NH4H2PO4 (r41 = r52) by measurement -> Pockels coefficient 24.5 pm/V
LiTaO3 (at 633 nm, r42, clamped) by measurement -> Pockels coefficient 20 pm/V
BaTiO3 (P4mm, tetragonal, r42, clamped) by measurement -> Pockels coefficient 820 pm/V
LiNbO3 (at 633 nm, 3m, effective rc, unclamped) by measurement -> Pockels coefficient 19 pm/V
Ba0.25Sr0.75Nb2O6 (at 633 nm, r13 (= r23)) by measurement -> Pockels coefficient 67 pm/V
Ba2NaNb5O15 (at 633 nm, mm2, r23) by measurement -> Pockels coefficient 13 pm/V
ZnO (P63mc, at 632.8 nm, wurtzite, r33) by measurement -> Pockels coefficient 2.6 pm/V
CdSe (at 3390 nm, hexagonal 6mm, r33) by measurement -> Pockels coefficient 4.3 pm/V
KH2PO4 (r63, clamped, 298 K) by measurement -> Pockels coefficient 9 pm/V
CuCl (at 633 nm, r41) by measurement -> Pockels coefficient 3.6 pm/V
Ba2NaNb5O15 (at 633 nm, orthorhombic, r33, low frequency (unclamped)) by measurement -> Pockels coefficient 48 pm/V
LiNbO3 (at 633 nm, r33, unclamped) by measurement -> Pockels coefficient 30.9 pm/V
Ba0.25Sr0.75Nb2O6 (tetragonal (4mm), r13, low frequency) by measurement -> Pockels coefficient 64.5 pm/V
ZnS (cubic (point group -43m), r41) by measurement -> Pockels coefficient 2 pm/V
ZnTe (at 633 nm, zincblende, r41, clamped) by measurement -> Pockels coefficient 4.3 pm/V
LiTaO3 (effective rc, unclamped) by measurement -> Pockels coefficient 22 pm/V